Values from experiment

Q: What cohesive energy has been measured for Ag (corrected to 0 K, 0 K)?
A: 2.9 eV per atom.

Q: What cohesive energy has been measured for Pd (heat of vaporisation to atoms)?
A: 3.9 eV per atom.

Q: What cohesive energy has been measured for Cu (heat of sublimation at 298 K, 298 K)?
A: 3.5 eV per atom.

Q: What cohesive energy has been measured for Tc?
A: 6.7 eV per atom.

Task: give the experimental result for HgTe.
Answer: cohesive energy 1.6 eV per atom

Task: give the experimental result for TiC (Fm-3m, rock salt).
Answer: cohesive energy 7.3 eV per atom

Q: What cohesive energy has been measured for I (enthalpy of atomization at 298 K, 298 K)?
A: 1.1 eV per atom.

Task: give the experimental result for AgInSe2 (heat of atomization).
Answer: cohesive energy 3.1 eV per atom

Q: What cohesive energy has been measured for TiF4?
A: 5.1 eV per atom.

Q: What cohesive energy has been measured for Li2Te?
A: 3 eV per atom.

Q: What cohesive energy has been measured for Rh?
A: 5.8 eV per atom.

Task: give the experimental result for NiBr2.
Answer: cohesive energy 3 eV per atom

Task: give the experimental result for ZnTe.
Answer: cohesive energy 2.3 eV per atom

Task: give the experimental result for Am (hexagonal).
Answer: cohesive energy 2.7 eV per atom

Q: What cohesive energy has been measured for H2 (solid, heat of atomization at melting point)?
A: 2.2 eV per atom.

Q: What cohesive energy has been measured for Fe (standard sublimation enthalpy)?
A: 4.3 eV per atom.

Task: give the experimental result for Na (heat of sublimation at 25 C, 298 K).
Answer: cohesive energy 1.1 eV per atom

Q: What cohesive energy has been measured for La2Se3?
A: 5.1 eV per atom.

Q: What cohesive energy has been measured for ThC2 (monoclinic, atomization energy from thermochemical data at 298 K, 298 K)?
A: 7.3 eV per atom.

Task: give the experimental result for B.
Answer: cohesive energy 5.9 eV per atom

Task: give the experimental result for MnF2.
Answer: cohesive energy 4.4 eV per atom

Task: give the experimental result for NaCl (Fm-3m, rock-salt, relative to neutral atoms, per NaCl formula unit).
Answer: cohesive energy 3.2 eV per atom

Task: give the experimental result for W (Im-3m, bcc).
Answer: cohesive energy 8.9 eV per atom

Q: What cohesive energy has been measured for Ni (tabulated as surface binding energy, taken equal to cohesive energy)?
A: 4.4 eV per atom.

Task: give the experimental result for Ce (heat of atomization).
Answer: cohesive energy 4.4 eV per atom

Q: What cohesive energy has been measured for K?
A: 0.93 eV per atom.

Task: give the experimental result for Sn (tabulated as surface binding energy, taken equal to cohesive energy).
Answer: cohesive energy 3.1 eV per atom

Q: What cohesive energy has been measured for Fe (Im-3m, bcc, extrapolated to 0 K, 0 K)?
A: 4.3 eV per atom.

Task: give the experimental result for Al.
Answer: cohesive energy 3.3 eV per atom

Task: give the experimental result for HfI4.
Answer: cohesive energy 3.2 eV per atom

Task: give the experimental result for I (heat of atomization at 298 K, 298 K).
Answer: cohesive energy 1.1 eV per atom

Q: What cohesive energy has been measured for KBr (Fm-3m, NaCl type)?
A: 3.1 eV per atom.